Measured properties

## BaTiO3 (tetragonal perovskite, just below cubic-tetragonal transition)
Experimental results
spontaneous polarisation: 18 μC/cm²

## BaTiO3 (tetragonal perovskite, well below cubic-tetragonal transition)
Experimental results
spontaneous polarisation: 24 μC/cm²

## KH2PO4
Experimental results
spontaneous polarisation: 5.3 μC/cm²

## LiNbO3 (C3v, along c)
Experimental results
spontaneous polarisation: 71 μC/cm²